{"formula": "LaSrVO4 (approximate)", "source": "experimental", "Néel temperature [K]": 10}
{"formula": "CeNiGe2 (lower of two listed transitions)", "source": "experimental", "Néel temperature [K]": 3}
{"formula": "CeMn2Si2", "source": "experimental", "Néel temperature [K]": 379}
{"formula": "Fe0.98O", "source": "experimental", "Néel temperature [K]": 200}
{"formula": "Ba4Mn3N6 (polycrystal)", "source": "experimental", "Néel temperature [K]": 68}
{"formula": "TbAl3", "source": "experimental", "Néel temperature [K]": 21}
{"formula": "GdBa2Cu3O7 (rare-earth sublattice ordering, oxygen-rich)", "source": "experimental", "Néel temperature [K]": 2.2}
{"formula": "RbFeF4", "source": "experimental", "Néel temperature [K]": 133}
{"formula": "V0.1Cr0.9N", "source": "experimental", "Néel temperature [K]": 225}
{"formula": "Dy2Mn4O9", "source": "experimental", "Néel temperature [K]": 8}
{"formula": "SmCo2B2C", "source": "experimental", "Néel temperature [K]": 5.9}
{"formula": "Eu (bcc)", "source": "experimental", "Néel temperature [K]": 90}